Experimental results

Measurements on Ag (film, at 560 nm, approximate) yield a refractive index of 0.12.
Measurements on SiO2 (amorphous, film, at 550 nm, dip-coated film) yield a refractive index of 1.455.
Measurements on Al2O3 (R-3c, at 590 nm, corundum, sapphire, along c) yield a refractive index of 1.76.
Measurements on Na2Ca5(SO4)6(H2O)3 (at 589 nm, least principal value) yield a refractive index of 1.5557.
Measurements on CaAl2Si6O16(H2O)5 (P21, at 589 nm, goosecreekite, greatest principal value) yield a refractive index of 1.502.
By experiment, one obtains for CaF2 (at 2500 nm) a refractive index of 1.4.
By experiment, one obtains for FeSO4(H2O)7 (monoclinic, single value listed) a refractive index of 1.471.
Measurements on Ge (diamond, 298 K) yield a refractive index of 4.09.
By experiment, one obtains for Ca4Al2O6Cl2(H2O)10 (at 589 nm, along c) a refractive index of 1.535.
Measurements on Cu(UO2)2(PO4)2(H2O)8 (at 425 nm, torbernite, air dried to 8 H2O, in the basal plane) yield a refractive index of 1.651.
Measurements on BiOCl (at 589 nm, 298 K) yield a refractive index of 2.15.
Measurements on Cr (at 632.8 nm) yield a refractive index of 3.58.
By experiment, one obtains for (NH4)6Ce(SO4)5(H2O)3 (at 589 nm, greatest principal value) a refractive index of 1.579.
By experiment, one obtains for SiO2 (amorphous, fused quartz) a refractive index of 1.46.
Measurements on SnO2 (film, at 700 nm, approximate, undoped, hydrolysis-deposited) yield a refractive index of 2.
Measurements on Mg3Si2O5(OH)4 (Cm, at 589 nm, antigorite, least principal value) yield a refractive index of 1.56.